Values from experiment

[measured] Bi2O3 (α, core-shell heterojunction, derived from valence offset and gaps, with BiOBr, BiOBr's edge is higher): size of the conduction band offset = 0.92 eV
[measured] InAs (with AlSb, AlSb's edge is higher): size of the conduction band offset = 1.45 eV